ZnO (film, direct allowed, polycrystalline sol-gel spin-coated film, Tauc plot) by measurement -> optical gap 3.34 eV
Sb5O7I (P21/c, 2MC, optical absorption edge, 298 K) by measurement -> optical gap 3.3 eV
Bi4Ti3O12 (pristine nanosheet photocatalyst) by measurement -> optical gap 2.91 eV
WO3 (amorphous, film, CVD film, indirect-type (αE)^1/2 extrapolation, approximate, Tauc plot, 298 K) by measurement -> optical gap 3.13 eV
Cu0.66Cr1.33O2 (film, delafossite, Cu-deficient, as deposited) by measurement -> optical gap 3.22 eV
SiN1.6H0.75 (amorphous, film, hydrogenated PECVD film, 22.4 at.% H, Tauc plot, 298 K) by measurement -> optical gap 5.4 eV
Ta2O5 (amorphous, film, ion-beam sputtered, as deposited, before hot isostatic pressing, spectrophotometry) by measurement -> optical gap 4.09 eV
SrTiO3 (optical absorption, 300 K) by measurement -> optical gap 3.4 eV
WSe2 (monolayer, direct gap) by measurement -> optical gap 1.7 eV
CuSbS2 (film, direct, p-type) by measurement -> optical gap 1.52 eV
As2S3 (amorphous, film, obliquely deposited, before annealing, fit exponent n = 0.70, optical absorption) by measurement -> optical gap 2.5 eV
BaTiO3 (amorphous, film, direct allowed, annealed at 373 K, 150 nm thick, predominantly amorphous, transmittance Tauc plot) by measurement -> optical gap 3.89 eV